| compound | ordered moment [μB], lab-measured |
|---|---|
| LiCrS2 (for Cr, 4.2 K) | 2.26 |
| YBa2Cu3O6 (Cu2 plane site, low temperature, anisotropic form factor, for Cu, along [100]) | 0.52 |
| Er2Fe14BH2.58 (P42/mnm, 4e site, for Fe, 25 K) | 2 |
| TbNi2B2C (first-harmonic amplitude of spin-density wave, for Tb, along a, 1.5 K) | 9.5 |
| CaFe2As2 (orthorhombic, for Fe, along a) | 0.8 |
| Cr2O3 (extrapolated to 0 K, for Cr) | 2.76 |
| TbRhGe (Pnma, TiNiSi type, for Tb) | 9.26 |
| BaFe2As2 (for Fe) | 0.87 |
| CuF2(H2O)2 (for Cu) | 0.8 |
| YbCo2Si2 (for Yb) | 1.4 |
| ThMn2Ge2 (approximate, common to the compound series, for Mn, 80 K) | 1.8 |
| NiO (NaCl type, low temperature, for Ni) | 1.8 |
| DySb (field-induced ferrimagnetic phase with HoP structure, 30 kOe along [110], not zero-field state, for Dy, 4.2 K) | 10 |
| LaOFeAs (for Fe) | 0.63 |
| Ni0.8Mn0.2 (in 20 kOe field, for Mn, 96 K) | 0.98 |
| CrF2 (P21/c, for Cr, 4.2 K) | 3.96 |